Laboratory data

- Nd3Ga5O12 (Ia-3d, garnet): unit cell (lab-measured) a = 12.506 Å